{"formula": "Ca2Mg5Si8O22(OH)2 (tremolite)", "source": "measured", "unit cell": "a = 9.84 Å, b = 18.02 Å, c = 5.27 Å"}
{"formula": "Cu2FeSiSe4 (orthorhombic)", "source": "measured", "unit cell": "a = 7.775 Å, b = 6.731 Å, c = 6.451 Å"}
{"formula": "Sr(La0.5Ta0.5)O3 ((NH4)3FeF6 type)", "source": "measured", "unit cell": "a = 8.27 Å"}
{"formula": "BN (hexagonal, graphite-type)", "source": "measured", "unit cell": "a = 2.504 Å, c = 6.6 Å"}
{"formula": "YbOCl (R-3m, SmSI type)", "source": "measured", "unit cell": "a = 3.726 Å"}
{"formula": "La13Ga8Sb21 (hexagonal)", "source": "measured", "unit cell": "a = 17.657 Å, c = 4.338 Å"}
{"formula": "PI3 (tetragonal)", "source": "measured", "unit cell": "a = 7.34 Å, c = 12.26 Å"}
{"formula": "K2Fe4O7 (P-3, idealized formula; refined composition K1.78H0.22Fe4O7)", "source": "measured", "unit cell": "a = 5.187 Å, c = 6.92 Å"}
{"formula": "Gd6Al3.33S14 (Ce6Al3.33S14 type)", "source": "measured", "unit cell": "a = 9.72 Å, c = 6.06 Å"}
{"formula": "Sr(Cr0.67Re0.33)O3 ((NH4)3FeF6 type)", "source": "measured", "unit cell": "a = 8.01 Å"}
{"formula": "CoSe2 (Pa-3, pyrite type)", "source": "measured", "unit cell": "a = 5.866 Å"}
{"formula": "NH4ClO4 (H0_5 type, cubic, 528 K)", "source": "measured", "unit cell": "a = 7.67 Å"}